Fe3Al is a metallic conductor, and has no forbidden gap.

What is the forbidden gap of Bi3Fe? It has none, as it is a metal.

What is the forbidden gap of RbFe2As2? It has none, as it is a metal.

Fe3C is a metal ($E_g$ = 0 eV).

UFe4P12 is a narrow-gap material. Its forbidden gap is 0.05 eV.

FeNb2O6 is known to have a forbidden gap of 2.08 eV.